Experiments find that Ba0.87Pb0.03Ca0.10TiO3 (ceramic, composition converted from 90:4:6 by mass) has a piezoelectric coefficient d33 of 115 pC/N.

Experiments find that Bi4Ti3O12 (ceramic, poled ceramic) has a piezoelectric coefficient d33 of 18 pC/N.

Experiment gives K0.38Na0.58Li0.04Nb0.91Ta0.05Sb0.04O3 a piezoelectric coefficient d33 of 306 pC/N.

Experiments find that Na0.49745K0.48755Bi0.015Nb0.97Ti0.03O3 (ceramic, perovskite, sintered at 1100 C for 3 h) has a piezoelectric coefficient d33 of 155 pC/N.

Experiment gives Pb0.98La0.02(Zr0.65Ti0.35)0.995O3 (ceramic, poled ceramic, PLZT 2/65/35) a piezoelectric coefficient d33 of 150 pC/N.

Experiment gives Na0.5K0.5NbO3 (ceramic, poled ceramic) a piezoelectric coefficient d33 of 127 pC/N.

Experiment gives BaTiO3 (ceramic, approximate, varies with manufacturer's formulation) a piezoelectric coefficient d33 of 190 pC/N.

Experiment gives NaNO2 a piezoelectric coefficient d33 of 1.6 pC/N.

Experiment gives BaTi0.89Sn0.11O3 (ceramic, rhombohedral-orthorhombic-tetragonal-cubic convergence, 298 K) a piezoelectric coefficient d33 of 1120 pC/N.

Experiment gives Na0.4512Bi0.4512Ba0.0576Sr0.04TiO3 (ceramic) a piezoelectric coefficient d33 of 205 pC/N.

Experiment gives CdSe a piezoelectric coefficient d33 of 7.84 pC/N.

Experiments find that AlN (P63mc, film, wurtzite, epitaxial, dc magnetron sputtered on (0001) Al2O3) has a piezoelectric coefficient d33 of 5.53 pC/N.

Experiment gives K0.5Na0.5NbO3 (ceramic, hot-pressed) a piezoelectric coefficient d33 of 160 pC/N.

Experiments find that (Bi0.5Na0.5TiO3)0.895(Bi0.5K0.5TiO3)0.07(BaTiO3)0.035 has a piezoelectric coefficient d33 of 150 pC/N.

Experiment gives K0.399Na0.551Li0.05Nb0.95Sb0.05O3 (ceramic) a piezoelectric coefficient d33 of 270 pC/N.

Experiment gives KB5O8(H2O)4 a piezoelectric coefficient d33 of 5.6 pC/N.

Experiment gives Pb0.9Ba0.1Mg0.3Nb0.6Ti0.1O3 (ceramic, perovskite, sintered, 94-96% dense) a piezoelectric coefficient d33 of 210 pC/N.

Experiment gives K0.5Na0.5NbO3 (ceramic, approximate, converse effect at 2 Hz, matrix surrounding crystal) a piezoelectric coefficient d33 of 80 pC/N.

Experiments find that Ba0.82Ca0.18Zr0.08Ti0.92O3 (ceramic) has a piezoelectric coefficient d33 of 176 pC/N.

Experiment gives AgGaGe5Se12 a piezoelectric coefficient d33 of 16 pC/N.

Experiments find that Pb0.78Bi0.22Sc0.22Ti0.68Mn0.0333Nb0.0667O3 (ceramic, tetragonal perovskite, poled ceramic, approximate) has a piezoelectric coefficient d33 of 100 pC/N.

Experiments find that K0.8Na0.2NbO3 ([001]C-poled) has a piezoelectric coefficient d33 of 104.2 pC/N.

Experiments find that K0.5Na0.5NbO3 (0.5% Mn-doped, flux grown) has a piezoelectric coefficient d33 of 270 pC/N.

Experiments find that Bi0.44Na0.44Ba0.12TiO3 (ceramic, poled) has a piezoelectric coefficient d33 of 126 pC/N.